Experiment gives FeNi (P4/mmm, tetrataenite, from meteorite, about 50% Ni) a unit cell of a = 3.57 Å, c = 3.59 Å.
Experiment gives Li8Al2Sb2O12 (monoclinic) a unit cell of a = 5.07 Å, b = 8.77 Å, c = 5.14 Å.
Experiment gives CaSO4 (P6222, γ (soluble anhydrite), hexagonal, may retain under 0.05 H2O) a unit cell of a = 6.97 Å, c = 6.3 Å.
Experiments find that FeS (F-43m, cubic B3) has a unit cell of a = 5.42 Å.
Experiment gives CoSb (P63/mmc, NiAs type, 298 K) a unit cell of a = 3.87 Å, c = 5.19 Å.
Experiment gives BaAl2Si2O8 (celsian) a unit cell of a = 8.62 Å, b = 13.08 Å, c = 14.41 Å.
Experiments find that HoMo2Al4 (I4/mmm, YbMo2Al4 type) has a unit cell of a = 6.73 Å, c = 5.32 Å.
Experiments find that TbCo4B (P6/mmm, CeCo4B type, 298 K) has a unit cell of a = 5 Å.
Experiment gives Cs2TlGaF6 (Fm-3m, cubic elpasolite) a unit cell of a = 9.18 Å.
Experiments find that Cu5FeS4 (bornite, pseudocubic tetragonal) has a unit cell of a = 10.94 Å, c = 21.88 Å.
Experiments find that U6Ni (I4/mcm, U6Mn type) has a unit cell of a = 10.37 Å, c = 5.21 Å.
Experiments find that Mg24Ho5 (I-43m, αMn type) has a unit cell of a = 11.23 Å.